When Si (amorphous, at 10600 nm, mainly polished surfaces, 298 K) is measured, the reflectance is 32 %.
When SrF2 (at 10000 nm, polished surface) is measured, the reflectance is 2 %.
When CaWO4 (at 12500 nm, scheelite, polished surface) is measured, the reflectance is 91 %.
Researchers measured Cu5FeS4 (at 700 nm, bornite) and found that its reflectance is 31 %.
Researchers measured Na2Ta4O11 (R-3c, at 650 nm, natrotantite) and found that its reflectance is 12 %.
Researchers measured ZrO2 (at 589 nm, baddeleyite, maximum over orientations, anisotropic) and found that its reflectance is 14 %.
Researchers measured Au (film, at 500 nm, evaporated mirror coating, approximate) and found that its reflectance is 47 %.
Researchers measured Au (film, at 400 nm, freshly evaporated opaque film) and found that its reflectance is 39 %.
Researchers measured V (at 600 nm, vacuum arc-melted, polished, rms roughness 0.17 um, 298 K) and found that its reflectance is 58 %.
When Cu6Fe2SnS8 (P-4m2, at 640 nm, mawsonite, R2, polished section) is measured, the reflectance is 29 %.
When Cu (at 10000 nm, polished or electroplated surface, near-normal incidence) is measured, the reflectance is 98 %.
When AgBi1.6Te2 (at 662 nm, volynskite) is measured, the reflectance is 56 %.
Researchers measured Cr (film, at 200 nm) and found that its reflectance is 45 %.
Researchers measured FeO(OH) (Cmc21, at 589 nm, lepidocrocite, γ, maximum over polarisation) and found that its reflectance is 16 %.
When Ag (at 400 nm) is measured, the reflectance is 84 %.
When MnWO4 (P2/c, at 470 nm, hübnerite, higher of two polarisations) is measured, the reflectance is 18 %.